formula & method & bulk modulus [GPa] \\
\hline
KCN (cubic, derived from single-crystal elastic constants, 298 K) & experiment & 14.3 \\
W (bcc) & experiment & 308 \\